Laboratory data

According to lab measurements, YBa2Cu3O7 (ceramic, 16O-enriched, before gas exchange, near full oxygenation) has a superconducting temperature of 93 K.